MgAl7O11.5 (spinel, 1000 g load, random direction) | measured | Knoop hardness 1140 kgf/mm²
C (Fd-3m, (111) face, diamond, 300 K) | measured | Knoop hardness 11000 kgf/mm²
Al2O3 (sapphire, 1 kg load) | measured | Knoop hardness 1370 kgf/mm²
Se (hexagonal, perpendicular to the chains) | measured | Knoop hardness 29 kgf/mm²
TiO2 | measured | Knoop hardness 1100 kgf/mm²
TlBr0.42I0.58 (cubic) | measured | Knoop hardness 40 kgf/mm²
CdTe (polycrystal, chemical vapour deposited) | measured | Knoop hardness 45 kgf/mm²
MgAl2O4 (ceramic, spinel, approximate, 298 K) | measured | Knoop hardness 1600 kgf/mm²
SiO2 (quartz) | measured | Knoop hardness 740 kgf/mm²
Al (Fm-3m) | measured | Knoop hardness 32 kgf/mm²
SiO2 (amorphous, fused quartz) | measured | Knoop hardness 615 kgf/mm²
SiC (hexagonal) | measured | Knoop hardness 3300 kgf/mm²
As2S3 (amorphous, 100 g load) | measured | Knoop hardness 109 kgf/mm²
TiO2 (1 kg load) | measured | Knoop hardness 792 kgf/mm²
Al2O3 (ceramic, >99% Al2O3, 0.1 kgf load) | measured | Knoop hardness 1930 kgf/mm²
Fe3O4 (magnetite) | measured | Knoop hardness 575 kgf/mm²